| formula | superconducting temperature [K], experimental |
|---|---|
| YBa2Cu3O6.87 (ceramic, onset, unshocked and laser-shocked samples alike) | 92 |